| formula | bulk modulus [GPa], experimental |
|---|---|
| NiFe2O4 (Fd-3m, trevorite, adiabatic) | 182.3 |
| Pb (adiabatic, 4 K) | 48.8 |
| TiO2 (P42/mnm, rutile, adiabatic, Hill average from single-crystal constants, 298 K) | 214.04 |
| Tl | 36 |
| Ti2InC (MAX 211) | 148 |
| Ge | 71.3 |
| CaAl2Si2O8 (P-1, anorthite P-1, isothermal, K' fixed at 4, Al-Si order parameter 0.82) | 81 |
| Ag (isothermal, 240 K) | 101.7 |
| MgO (isothermal, from equation-of-state fit, 300 K) | 160.9 |
| Mg2SiO4 (β (modified spinel)) | 174 |
| CdS (polycrystal, hexagonal, 293 K) | 59 |
| Fe0.668Ni0.332 (paramagnetic-state modulus) | 121 |